Measured properties

composition	density (measured) [g/cm³]
Pr (hexagonal close packed, 293 K)	6.776
Mg(ClO4)2(H2O)6 (P6/mmm)	1.98
Cu2CdSnS4 (tetragonal)	4.77
Cr2B (tetragonal)	6.53
As2O3 (P21/c, claudetite)	4.151
FeSO4(H2O)7 (monoclinic, 298 K)	1.895
Cu (commercial purity, grade T2)	8.9
Fe2Si2O6 (P21/c, clinoferrosilite, calculated from X-ray cell)	4
PbWO4 (given as specific gravity)	8.46
BaCa4Si16O36(OH)2(H2O)10 (Cmcm, macdonaldite)	2.27
CaMg(CO3)2 (R-3, dolomite, from specific gravity of mineral)	2.85
ZnS (CVD)	4.08
Mg3Al2Si3O12 (pyrope, 298 K)	3.559
MgFe2O4 (magnesioferrite)	4.48
NH4Br (solid, cubic, 300 K)	2.4314
Ce (β (hexagonal), 293 K)	6.66
NiAs2	7.1
Mo5Si3 (I4/mcm, W5Si3 type)	8.19
Pd3Sn2 (P63/mmc, stannopalladinite, X-ray density)	9.79
Fe4N (roaldite, γ')	7.21
CaAl2Si7O18(H2O)6 (heulandite, approximate, natural mineral)	2.2
HfS2 (hexagonal, theoretical density)	6.03
Na6Pb3(PS4)4 (α (trigonal), from X-ray cell, 173 K)	3.439
Nd3Te4 (cubic, theoretical density)	7.41
Sr2Si3	3.197
Cd2P2O7	4.9
Co2SiO4 (Fd-3m, spinel)	5.17
Cs2TeI6 (Fm-3m, powder, K2PtCl6 type, calculated from X-ray cell)	4.83
Ag2In2SiSe2.94S3.06 (monoclinic, calculated from X-ray cell)	5.042
BaFe0.5Re0.5O3 (perovskite, from unit-cell volume)	7.799
Sr60Mg18Zn22 (amorphous)	3.04
ThB4 (tetragonal, theoretical (X-ray) density)	8.43